Experimental results

| compound | activation energy of diffusion [eV], measured |
|---|---|
| GaAs (for Se, 1298 to 1473 K) | 4.16 |
| Si (intrinsic, inert ambient, for B) | 3.87 |
| NaCl (for Br, 885 to 1021 K) | 2.66 |
| Pt (for H, 613 to 903 K) | 0.26 |